Measurements on Li2BeF4 (R-3, phenacite type, derived from emf and calorimetric data, 298.15 K) yield a standard entropy of 130.58 J/(mol K).

By experiment, one obtains for AlBr3 (298 K) a standard entropy of 180 J/(mol K).

Measurements on Na2O2 (hexagonal, 298 K) yield a standard entropy of 94.8 J/(mol K).

Measurements on WS2 (hexagonal) yield a standard entropy of 68 J/(mol K).

By experiment, one obtains for Hf (P63/mmc, hcp, 298.15 K) a standard entropy of 43.56 J/(mol K).

By experiment, one obtains for Ce (298.15 K) a standard entropy of 72 J/(mol K).

By experiment, one obtains for SeO3 (298 K) a standard entropy of 96 J/(mol K).

By experiment, one obtains for PbSiO3 a standard entropy of 110.04 J/(mol K).

Measurements on Yb (298 K) yield a standard entropy of 59.81 J/(mol K).

By experiment, one obtains for SiC (298.15 K) a standard entropy of 16.61 J/(mol K).

Measurements on Ga2O3 (298 K) yield a standard entropy of 84.78 J/(mol K).

Measurements on SrCl2 (alpha, 298.15 K) yield a standard entropy of 114.81 J/(mol K).

Measurements on Na2SO4(H2O)10 (monoclinic, 298 K) yield a standard entropy of 586 J/(mol K).

By experiment, one obtains for CdSe (α, 298.15 K) a standard entropy of 90.5 J/(mol K).

By experiment, one obtains for GaI3 (298 K) a standard entropy of 205 J/(mol K).

By experiment, one obtains for SnCl2 (298 K) a standard entropy of 134.1 J/(mol K).